Laboratory data

Nb0.54Ta0.46 by measurement -> superconducting temperature 6.25 K